- Si ((100) face, SOI layer, ideality factor 1.02, with Pt): Schottky barrier for electrons (lab-measured) 0.88 eV
- Al2O3 (film, lower-barrier electrode of Al-Al2O3-Al tunnel structure, oxide 20-40 A, under bias, no image-force correction, with Al): Schottky barrier for electrons (lab-measured) 1.4 eV